When MgSO4(H2O)6 (C2/c, hexahydrite) is measured, the density is 1.718 g/cm³. When LiBH4 (orthorhombic) is measured, the density is 0.666 g/cm³. When K2MnF6 (P-3m1, trigonal, K2GeF6 type) is measured, the density is 3.125 g/cm³. Researchers measured NaCl and found that its density is 2.1 g/cm³. Researchers measured CaMg4Al5B3Si6O27(OH)4 (uvite, rhombohedral, 298 K) and found that its density is 3.095 g/cm³. When TaC (Fm-3m, NaCl type, theoretical (X-ray) density) is measured, the density is 14.53 g/cm³. When CoCl2 (hexagonal, 298 K) is measured, the density is 3.36 g/cm³. Researchers measured KBO2 (298 K) and found that its density is 2.3 g/cm³. When KClO4 (F-43m, cubic, X-ray density, 613 K) is measured, the density is 2.177 g/cm³. Researchers measured Ca3Fe2(SiO4)3 (demantoid (andradite garnet), specific gravity, gem variety) and found that its density is 3.83 g/cm³. When Ca6.4(H0.6Si2O7)2(OH)2 (P21/m, killalaite, X-ray density) is measured, the density is 2.943 g/cm³. When Cu2S (chalcocite, typical value for natural mineral) is measured, the density is 5.65 g/cm³.